Reported measurements

| composition | linear thermal expansion coefficient [10⁻⁶/K], measured |
|---|---|
| TiO2 (along c, 73 K) | 3.2 |
| Ce2Mg3(NO3)12(H2O)24 (trigonal, along c, 200 K) | 72.2 |
| Dy (α, 100 K) | 4.9 |
| GaSb (12 K) | -0.07 |